Laboratory data

## CrF3 (closed system)
Measured results
melting point: 1404 °C

## AgI (melts with decomposition)
Measured results
melting point: 555 °C

## K
Measured results
melting point: 63 °C

## Ag3AsS3 (trigonal)
Measured results
melting point: 490 °C

## Mg3Ag
Measured results
melting point: 492 °C

## Al6Si2O13 (mullite, incongruent)
Measured results
melting point: 1810 °C

## Pb3Bi2S6 (incongruent)
Measured results
melting point: 816 °C

## TcF5
Measured results
melting point: 50 °C

## Sb (grey (metallic))
Measured results
melting point: 631 °C

## Ge4S6Br4 (triclinic, incongruent)
Measured results
melting point: 305 °C

## LaBr3
Measured results
melting point: 789 °C

## CuZr2
Measured results
melting point: 1000 °C